Laboratory data

- MnTiO3 (at 589 nm, pyrophanite, single listed index): refractive index (experimental) 2.48
- Na4ZrSi6O15(OH)2(H2O) (Pnc2, at 589 nm, terskite, middle principal value): refractive index (experimental) 1.582
- La2(SO4)3(H2O)9 (hexagonal, 293 K): refractive index (experimental) 1.564
- TiO2 (I41/amd, powder, anatase, average over orientations): refractive index (experimental) 2.55
- ZnS (stated as averaged over solar spectrum): refractive index (experimental) 2.37
- Tl2WO4 (at 589 nm): refractive index (experimental) 2.08
- In2O3 (Ia-3, at 633 nm, bixbyite): refractive index (experimental) 1.89
- KLiMn2Si4O12 (C2/m, at 589 nm, norrishite 1M, least principal value): refractive index (experimental) 1.636
- C (at 400 nm, diamond): refractive index (experimental) 2.46
- CaF2 (visible): refractive index (experimental) 1.434
- Mg2PO4F (at 589 nm, greatest principal value): refractive index (experimental) 1.5824
- H2O (P63/mmc, at 589 nm, ice Ih, in the basal plane): refractive index (experimental) 1.309
- PbS2O6(H2O)4 (at 486 nm, in the basal plane): refractive index (experimental) 1.6481
- KI (at 589 nm, relative to air, 293 K): refractive index (experimental) 1.6664
- AlOOH (Pnma, at 589 nm, diaspore, middle principal value): refractive index (experimental) 1.725
- Ca5H2(AsO4)4(H2O)9 (at 589 nm, greatest principal value): refractive index (experimental) 1.577
- KFe2OH(PO4)2(H2O)2 (at 589 nm, least principal value): refractive index (experimental) 1.706
- KH2PO4 (at 486 nm, along c): refractive index (experimental) 1.4734
- Cs2Ni(SO4)2(H2O)6 (at 656 nm, least principal value): refractive index (experimental) 1.5065
- K2Ni(SO4)2(H2O)6 (at 434 nm, least principal value): refractive index (experimental) 1.4933
- SrAl3(PO4)2(OH)5(H2O) (R-3m, at 589 nm, goyazite, natural, Colorado, along c): refractive index (experimental) 1.63
- KAl11O17 (at 589 nm, β-alumina, greatest principal value): refractive index (experimental) 1.677
- Na3K3(SO4)3 (at 589 nm, along c): refractive index (experimental) 1.495
- TlI (at 750 nm, thin-film databook value): refractive index (experimental) 2.78
- Ca0.54Mg1.46Si2O6 (at 589 nm, clinopyroxene, least principal value): refractive index (experimental) 1.655
- NH4H2PO4 (at 2000 nm, in air, along c): refractive index (experimental) 1.452
- CaCO3 (R-3c, at 687 nm, calcite, in the basal plane): refractive index (experimental) 1.653
- W (at 775 nm): refractive index (experimental) 3.68
- ZnS (at 10000 nm, Cleartran grade): refractive index (experimental) 2.2008
- Nb (at 1600 nm, bulk sample): refractive index (experimental) 2.42
- BaBr2(H2O)2 (at 589 nm, least principal value, 298 K): refractive index (experimental) 1.713
- Ru (at 633 nm, in the basal plane): refractive index (experimental) 4.79